Reported measurements

Cr (bulk, almost commensurate) | measured | magnetic order antiferromagnetic